Laboratory data

When YBa2Cu3O6.556 (ceramic) is measured, the superconducting temperature is 59 K. Researchers measured SN (polythiazyl (SN)x) and found that its superconducting temperature is 0.3 K.